Measured properties

As2O5 (298 K) by measurement -> heat capacity 27.8 cal/(mol K)
Si (298 K) by measurement -> heat capacity 5 cal/(mol K)
CaSO4 (α, soluble, 298 K) by measurement -> heat capacity 23.95 cal/(mol K)
Fe7S8 (293 K) by measurement -> heat capacity 95.26 cal/(mol K)
Na2W2O7 (298 K) by measurement -> heat capacity 51.36 cal/(mol K)
HfC0.98 (298.15 K) by measurement -> heat capacity 8.955 cal/(mol K)
Ag (mean between 0 and 100 C, 273 to 373 K) by measurement -> heat capacity 6.03 cal/(mol K)
Ag2Se (α, 273 to 406 K) by measurement -> heat capacity 20.2 cal/(mol K)